Experimental results

compound, source, refractive index
"Zn4(PO4)2(OH)2(H2O)3 (at 589 nm, spencerite, greatest principal value)", experimental, 1.606
"ZnSe (F-43m, at 10600 nm, zincblende)", experimental, 2.42
"K6Ca2(CO3)5(H2O)6 (at 589 nm, buetschliite, in the basal plane)", experimental, 1.595
"TiO2 (at 589.3 nm, rutile, in the basal plane)", experimental, 2.613
"Al2O3 (at 589 nm, corundum, least principal value)", experimental, 1.762
"Ag3AsS3 (proustite, in the basal plane)", experimental, 2.979
"BeAl(SiO4)(OH) (at 589 nm, euclase, middle principal value)", experimental, 1.66
"GaP (film, at 650 nm)", experimental, 3.29
"CdS (hexagonal, far infrared, constant over 100-1000 um, in the basal plane)", experimental, 3.11
"Mg2FeAl2(SiO4)3 (Ia-3d, at 589 nm, garnet (rhodolite), natural gem, approximate composition)", experimental, 1.76
"Fe(ClO4)2(H2O)6 (at 589 nm, along c)", experimental, 1.478
"SiC (at 589 nm, moissanite, hexagonal, least principal value)", experimental, 2.648
"KMg3AlSi3O10(OH)2 (at 589 nm, phlogopite, middle principal value)", experimental, 1.606
"ZnCO3 (at 589 nm, smithsonite, least principal value)", experimental, 1.621
"NaMg3Al6(BO3)3Si6O18(OH)4 (R3m, at 589 nm, dravite, along c)", experimental, 1.628
"KFe2(PO4)2(OH)(H2O)2 (P21/c, at 589 nm, leucophosphite, least principal value)", experimental, 1.707